Reported measurements

formula	Curie temperature (measured) [K]
Tb5Si2Ge2 (monoclinic Gd5Si2Ge2 type at room temperature)	100
FeRh (Pm-3m, CsCl type, approximate equiatomic composition; antiferromagnetic below about 350 K)	660
EuS0.5Se0.5	9.7
(Y0.46Gd0.54)6(Mn0.37Fe0.63)23	395
UCoGe	2.5
CoFeGaO4 (spinel)	467
K2CuF4	6.5
MnCr2O4 (Fd-3m, spinel)	43
YbCo5	973
Fe0.65Ni0.35 (fcc)	520
Co0.5Zn0.5Fe2O4 (Fd-3m, spinel, ferrimagnetic ordering temperature, printed as Néel temperature)	448
NpC (first-order moment-jump transition to another magnetic order, not to paramagnet)	220
PdMnSb (CaF2 type)	500
Cu4(OH)6Cl2 (monoclinic)	6.5
MnFe2O4 (spinel, fast cooled under 60 kbar)	620
Gd1.1Fe9.8Mo2.2 (I4/mmm, polycrystal, ThMn12 type, nominal composition, dominant phase)	345